Experimental results

Experiment gives MnCl2 (R-3m, scacchite) a density of 3 g/cm³. Experiment gives Ag5SbS4 (stephanite, synthetic crystals, specific gravity) a density of 6.173 g/cm³. Experiments find that Mo (polycrystal, wire or filament) has a density of 10.2 g/cm³. Experiment gives MgV2O4 (Fd-3m, magnesiocoulsonite) a density of 4.31 g/cm³.